Values from experiment

CaLaBaCu3O7 (ceramic, onset of diamagnetic transition) by measurement -> superconducting temperature 79 K
Yb0.1Tm0.9Ni2B2C by measurement -> superconducting temperature 4.9 K
H0.1Nb0.9 by measurement -> superconducting temperature 7.38 K
Nb3Al (polycrystal) by measurement -> superconducting temperature 17.6 K
YBa2Cu3O7 (film, onset, on polycrystalline YSZ tape) by measurement -> superconducting temperature 90 K
La1.89Sr0.11CuO4 (16O sample) by measurement -> superconducting temperature 26.1 K
Hf2Rh (as-cast) by measurement -> superconducting temperature 1.54 K
Re0.5W0.5 (P42/mnm, D8b) by measurement -> superconducting temperature 5.03 K
Mo2BC by measurement -> superconducting temperature 5.4 K
Bi2Pb0.3Sr2Ca2Cu2.8Co0.2O10.0965 (ceramic, Bi-2223, orthorhombic, nominal composition, sample 42% Bi-2223 with Bi-2212, zero resistance not reached) by measurement -> superconducting temperature 101 K
HgBa2CaCu2O6 (Hg1212, overdoped) by measurement -> superconducting temperature 93 K
Nb0.25V0.1Ti0.65 (Im-3m, β (bcc)) by measurement -> superconducting temperature 8 K
SmFeAsO0.85F0.15 (P4/nmm, polycrystal, ZrCuSiAs type, nominal composition, highest observed) by measurement -> superconducting temperature 43 K
La1.808Sr0.192CuO4 by measurement -> superconducting temperature 38 K
LuRh4B4 (P42/nmc, CeCo4B4 type, primitive tetragonal) by measurement -> superconducting temperature 11.76 K
IrMo3 (Pm-3n, A15) by measurement -> superconducting temperature 8.11 K
Os (hexagonal) by measurement -> superconducting temperature 0.65 K
Sc13C10 (I-43d, Th3P4 type) by measurement -> superconducting temperature 8.5 K
La1.9Sr0.1CuO4 (film, zero resistance, 15 nm strained film on LaSrAlO3) by measurement -> superconducting temperature 49.1 K
ErBa2Cu3O7 (ceramic, 123, nominal oxygen content) by measurement -> superconducting temperature 90 K
Tc (P63/mmc, hcp) by measurement -> superconducting temperature 7.78 K
BaPb0.75Bi0.25O3 (tetragonal) by measurement -> superconducting temperature 12 K
Mo0.5Ru0.5 by measurement -> superconducting temperature 10.5 K
Ti45Nb40Si15 (amorphous) by measurement -> superconducting temperature 5.1 K